Laboratory data

- Pb (sublimation enthalpy to monatomic gas at 298 K, 298 K): cohesive energy (measured) 195 kJ/mol
- Os (enthalpy of atomisation at 298.15 K, 298 K): cohesive energy (measured) 790 kJ/mol
- Zn (heat of sublimation): cohesive energy (measured) 130 kJ/mol
- LiF: cohesive energy (measured) 850 kJ/mol
- Zr (P63/mmc, hcp, sublimation enthalpy, 298 K): cohesive energy (measured) 610 kJ/mol
- Co (heat of atomisation): cohesive energy (measured) 425 kJ/mol
- Li (enthalpy of sublimation): cohesive energy (measured) 162 kJ/mol
- Yb (enthalpy of sublimation): cohesive energy (measured) 152 kJ/mol
- Sb (enthalpy of atomisation at 298 K, 298 K): cohesive energy (measured) 268 kJ/mol
- Pb (Fm-3m, ccp, atomisation energy): cohesive energy (measured) 196 kJ/mol
- Th (ccp, atomization enthalpy at 298.15 K, not 0 K, 298.15 K): cohesive energy (measured) 598 kJ/mol
- GaAs (F-43m, zincblende, atomization enthalpy from thermochemical data, 298 K): cohesive energy (measured) 663 kJ/mol
- Na (heat of atomization at 298 K, 298 K): cohesive energy (measured) 108 kJ/mol
- Yb (enthalpy of atomisation at 298 K, 298 K): cohesive energy (measured) 152 kJ/mol
- Mg (enthalpy of formation of monatomic gas at 298 K, 298 K): cohesive energy (measured) 147 kJ/mol
- Ba (sublimation enthalpy at 298 K, 298 K): cohesive energy (measured) 175 kJ/mol
- Cu (enthalpy of atomization at 25 C, 298 K): cohesive energy (measured) 339 kJ/mol
- Mn (enthalpy of atomization at 298 K, 298 K): cohesive energy (measured) 281 kJ/mol
- Bi (sublimation enthalpy, 298 K): cohesive energy (measured) 209 kJ/mol
- V (atomisation enthalpy): cohesive energy (measured) 514 kJ/mol
- P (standard atomization enthalpy): cohesive energy (measured) 315 kJ/mol
- Te (enthalpy of atomization): cohesive energy (measured) 192 kJ/mol
- Mg (standard enthalpy of atomization, not 0 K): cohesive energy (measured) 147 kJ/mol
- La (enthalpy of atomisation at 298.15 K, 298.15 K): cohesive energy (measured) 431 kJ/mol